Laboratory data

Measurements on Bi (293 K) yield a resistivity of 111 μΩ cm.
Measurements on Al0.99Zn0.01 (polycrystal, quenched solid solution, 77 K) yield a resistivity of 0.434 μΩ cm.